Experimental results

Task: give the experimental result for Ca2Mg(PO4)2(H2O)2 (collinsite).
Answer: unit cell a = 5.734 Å, b = 6.78 Å, c = 5.441 Å

Task: give the experimental result for Ta2N (film, hexagonal, sputtered, rounded to one digit).
Answer: unit cell a = 3 Å, c = 5 Å

Task: give the experimental result for La (Fm-3m, fcc, intermediate-temperature allotrope).
Answer: unit cell a = 5.3 Å

Task: give the experimental result for CuFeSe2 (eskebornite).
Answer: unit cell a = 5.518 Å, c = 11.048 Å

Q: What unit cell has been measured for BaZn5 (orthorhombic Amam)?
A: a = 5.32 Å, b = 8.44 Å, c = 10.78 Å.

Task: give the experimental result for Mg5Ga2.
Answer: unit cell a = 13.708 Å, b = 7.017 Å, c = 6.02 Å

Q: What unit cell has been measured for BeAl2O4 (chrysoberyl)?
A: a = 5.488 Å, b = 9.423 Å, c = 4.433 Å.

Task: give the experimental result for (PbS)1.14(NbS2)2 (NbS2 (H) subcell of misfit layer compound).
Answer: unit cell a = 3.326 Å, b = 5.776 Å, c = 35.876 Å

Q: What unit cell has been measured for AmI3 (PuBr3 type)?
A: a = 4.31 Å, b = 14 Å, c = 9.9 Å.

Task: give the experimental result for Cs2AgI3 (K2CuCl3 type).
Answer: unit cell a = 14.39 Å, b = 15.16 Å, c = 5.02 Å

Task: give the experimental result for Li2CO3 (zabuyelite).
Answer: unit cell b = 4.976 Å

Task: give the experimental result for Nb0.4Os0.6 (I-43m, α-Mn).
Answer: unit cell a = 9.685 Å

Task: give the experimental result for Li2NH (cubic).
Answer: unit cell a = 5.077 Å

Q: What unit cell has been measured for Th3Al2 (P4/mbm, U3Si2 type)?
A: a = 8.125 Å, c = 4.217 Å.

Task: give the experimental result for Tl2Ba2Ca2Cu3O10 (I4/mmm, powder, Tl-2223, body-centered tetragonal, as-sintered, nominal Tl1.6Ba2Ca2.4Cu3O10-d, oxygen-deficient, 300 K).
Answer: unit cell a = 3.852 Å, c = 35.628 Å

Task: give the experimental result for NaNbO3 (lueshite, orthorhombic, 298 K).
Answer: unit cell a = 5.512 Å, b = 5.557 Å, c = 15.54 Å

Q: What unit cell has been measured for KMgCl3(H2O)6 (carnallite)?
A: a = 9.51 Å, b = 16.02 Å, c = 22.52 Å.

Task: give the experimental result for Zn0.97Ti0.03O (P63mc, powder, wurtzite).
Answer: unit cell c = 5.207 Å

Q: What unit cell has been measured for Pr3Ru4Al12 (P63/mmc, powder, Gd3Ru4Al12 type)?
A: a = 8.882 Å, c = 9.651 Å.

Task: give the experimental result for MnCr2O4 (Fd-3m, spinel).
Answer: unit cell a = 8.453 Å

Q: What unit cell has been measured for (NH4)3FeF6 (J2_1 or related type, cubic)?
A: a = 9.12 Å.

Task: give the experimental result for Cr2Al (I4/mmm, MoSi2 type).
Answer: unit cell a = 3.001 Å, c = 8.637 Å

Task: give the experimental result for Ca5(PO4)3OH (monoclinic hydroxyapatite, pseudohexagonal cell of monoclinic form, mean of three determinations).
Answer: unit cell a = 9.418 Å, c = 6.88 Å

Q: What unit cell has been measured for ZrGe2 (C49)?
A: a = 3.81 Å, b = 15.07 Å, c = 3.769 Å.

Task: give the experimental result for SrAl3(PO4)(SO4)(OH)6 (R-3m, svanbergite).
Answer: unit cell a = 6.975 Å, c = 16.597 Å

Task: give the experimental result for MnFe2O4 (Fd-3m, spinel, quenched after annealing at 1210 °C, 298 K).
Answer: unit cell a = 8.513 Å

Q: What unit cell has been measured for Sr4Y6(SiO4)6(OH)2 (P63/m, apatite)?
A: a = 9.52 Å, c = 6.91 Å.

Task: give the experimental result for K2NaAlF6 (Pa-3, cubic Pa3 elpasolite).
Answer: unit cell a = 8.11 Å

Task: give the experimental result for Mg (P63/mmc, hcp, 99.97% Mg).
Answer: unit cell a = 3.207 Å, c = 5.211 Å

Task: give the experimental result for CaSiO3 (wollastonite-7A).
Answer: unit cell a = 54.3 Å, b = 7.3 Å, c = 7.08 Å

Q: What unit cell has been measured for Gd2SnS5 (orthorhombic, Sm2SnS5 type)?
A: a = 11.16 Å, b = 7.75 Å, c = 3.88 Å.

Task: give the experimental result for NH4H2PO4 (I-42d, tetragonal).
Answer: unit cell a = 7.53 Å